[measured] K3RuCl6 (half e2qQ of the excited state, for Ru, 4.2 K): quadrupole splitting = 0.41 mm/s
[measured] Gd1.85Sr0.15Cu0.99Fe0.01O4 (polycrystal, T', D site (interstitial oxygen), for Fe, 295 K): quadrupole splitting = 0.7 mm/s